According to lab measurements, SeO3 (tetragonal, 298 K) has a density of 3.44 g/cm³.
In the laboratory, Zn3(PO4)2 (monoclinic, 288 K) shows a density of 4 g/cm³.
According to lab measurements, BaSn0.77Ti0.23Si3O9 (P-6c2, pabstite, natural) has a density of 4.07 g/cm³.
In the laboratory, Si3N4 (amorphous, film, CVD from SiH4+NH3 at 950 C) shows a density of 2.82 g/cm³.
In the laboratory, Hf shows a density of 13.242 g/cm³.
In the laboratory, Al(OH)3 (P21/c, gibbsite, X-ray density, 298 K) shows a density of 2.441 g/cm³.
In the laboratory, La2(SO4)3(H2O)9 (298 K) shows a density of 2.82 g/cm³.
According to lab measurements, C60 (Immm, polycrystal, 3D-polymerized body-centred orthorhombic, phase C, quenched from 13 GPa, 670 K) has a density of 2.3 g/cm³.
According to lab measurements, C (diamond, pore-free) has a density of 3.52 g/cm³.
According to lab measurements, Ba4Zn2Fe36O60 (U-type hexaferrite) has a density of 5.36 g/cm³.
In the laboratory, Pb5S2I6 (monoclinic, directly measured density) shows a density of 6.61 g/cm³.
According to lab measurements, Bi0.8Er0.2FeO3 (ceramic, rhombohedral perovskite, X-ray density, nominal composition) has a density of 8.16 g/cm³.
According to lab measurements, NaH2AsO4(H2O) has a density of 2.535 g/cm³.
In the laboratory, C (P63/mmc, graphite, calculated from lattice constants) shows a density of 2.27 g/cm³.
In the laboratory, Ca(IO3)2 (P21/c, lautarite, calculated from X-ray cell) shows a density of 4.48 g/cm³.
According to lab measurements, PtAs2 (Pa-3, pyrite) has a density of 10.58 g/cm³.
In the laboratory, Na shows a density of 0.963 g/cm³.
According to lab measurements, TlAsS2 (lorandite) has a density of 5.529 g/cm³.
In the laboratory, Li3GaN2 (Ia-3) shows a density of 3.35 g/cm³.
In the laboratory, KBrO3 shows a density of 3.24 g/cm³.
In the laboratory, CoBr2 shows a density of 4.9 g/cm³.
According to lab measurements, CaMnSiO4 (Pnma, olivine, 298 K) has a density of 3.441 g/cm³.
According to lab measurements, Li2S has a density of 1.7 g/cm³.
In the laboratory, Pr (α (hexagonal)) shows a density of 6.773 g/cm³.
According to lab measurements, UB12 has a density of 5.825 g/cm³.
According to lab measurements, N2O5 (hexagonal, 288 K) has a density of 2.05 g/cm³.
In the laboratory, BaCl2(H2O)2 (monoclinic, 297 K) shows a density of 3.097 g/cm³.
According to lab measurements, Li6(Mo2O5)3(SeO3)6 (Pmn21, calculated from X-ray cell) has a density of 4.06 g/cm³.
According to lab measurements, ZnS (ceramic, hot pressed, 298 K) has a density of 4.09 g/cm³.
In the laboratory, SrTiO3 (Pm-3m, cubic perovskite, 298 K) shows a density of 5.12 g/cm³.
According to lab measurements, Pt (approximate average value, 277 K) has a density of 21.4 g/cm³.
In the laboratory, Mg1.2Fe0.8SiO4 (Fd-3m, ringwoodite (γ, spinel)) shows a density of 4.09 g/cm³.